- AgBiSe2 (Fm-3m, NaCl type, cubic high-temperature form): unit cell (measured) a = 5.832 Å
- TiC (film, C/Ti ratio 0.8-0.95): unit cell (measured) a = 4.328 Å
- KAlSi3O8 (high sanidine, natural, Or91Ab6An3): unit cell (measured) a = 8.564 Å, b = 13.03 Å, c = 7.175 Å
- BiVO4 (clinobisvanite): unit cell (measured) a = 5.186 Å, b = 11.708 Å, c = 5.1 Å
- LaOs2 (Fd-3m, C15): unit cell (measured) a = 7.737 Å
- Cd(OH)2 (P-3m1, CdI2 type): unit cell (measured) a = 3.48 Å, c = 4.67 Å
- GaAs (298 K): unit cell (measured) a = 5.64 Å
- (H2O)Fe3(SO4)2(OH)5(H2O) (alunite type): unit cell (measured) c = 16.93 Å
- (NH4)2FeCl5(H2O) (298 K): unit cell (measured) a = 13.706 Å, b = 9.924 Å, c = 7.024 Å
- LiH (Fm-3m, rock-salt, tritide, 7LiT isotopic composition, 298 K): unit cell (measured) a = 4.063 Å
- Ca2Mg5Si8O22(OH)2 (tremolite): unit cell (measured) a = 9.8 Å, c = 5.27 Å
- Ta (polycrystal, 294 K): unit cell (measured) a = 3.302 Å
- GaSb (zincblende): unit cell (measured) a = 6.095 Å
- MnF3 (monoclinic): unit cell (measured) a = 8.904 Å, b = 5.037 Å, c = 13.448 Å
- Pb2P2Se6 (monoclinic, cell setting with beta 91.51 deg): unit cell (measured) a = 6.897 Å, b = 7.642 Å, c = 9.696 Å
- Hg2GeSe4 (low-temperature tetragonal, 150 K): unit cell (measured) a = 5.674 Å, c = 11.249 Å